Values from experiment

Ru (older Pb reference scale, 273 K) by measurement -> Seebeck coefficient -1.5 μV/K